Experimental results

Researchers measured TlBa2Ca3Cu4O11 (maximum observed in class) and found that its superconducting temperature is 122 K.
When YBa2Cu3O6.96 (ceramic, inductive onset, 5 gauss field) is measured, the superconducting temperature is 92 K.
Researchers measured La80Ge20 (amorphous) and found that its superconducting temperature is 4.8 K.
Researchers measured Hg (solid, natural isotopic composition) and found that its superconducting temperature is 4.173 K.
When Bi2Sr2CaCu2O8 (80 K phase (2212), zero resistance, grown from Bi:Sr:Ca:Cu = 1.75:2:1:2 starting mixture) is measured, the superconducting temperature is 89 K.
When YBa2Cu3O7 (ceramic, approximate, 93% dense) is measured, the superconducting temperature is 90 K.
When YPd2Sn (Fm-3m, polycrystal, full Heusler) is measured, the superconducting temperature is 5.4 K.
Researchers measured Zr70Pd30 (amorphous, metallic glass) and found that its superconducting temperature is 2.4 K.
When Pb (crystalline element) is measured, the superconducting temperature is 7.2 K.
Researchers measured HgCa2Ba2Cu3O8 (oxygen-excess O8+x) and found that its superconducting temperature is 133 K.
Researchers measured Mo3Ge (Pm-3n, A15, before irradiation) and found that its superconducting temperature is 1.5 K.
Researchers measured Pb0.99Bi0.01 (mean free path 49 nm) and found that its superconducting temperature is 7.16 K.